Measured properties

formula, source, diffusion coefficient [cm²/s]
"ZnS (approximate, for Se, 1343 K)", measured, 5e-13